NaNH4SeO4(H2O)2 (phase I, orthorhombic, 298 K) by measurement -> piezoelectric coefficient d25 0.9 pC/N
Li2SO4(H2O) (monoclinic, unique axis taken as z, 293 K) by measurement -> piezoelectric coefficient d25 -0.967 pC/N
Li2SO4(H2O)1 (monoclinic, 298 K) by measurement -> piezoelectric coefficient d25 5.5 pC/N